Experimental results

NH4NO3 (δ, rhombohedral or tetragonal, phase stable 84.2-125.2 C, measurement temperature uncertain) | measured | density 1.666 g/cm³
NaClO4 (orthorhombic) | measured | density 2.52 g/cm³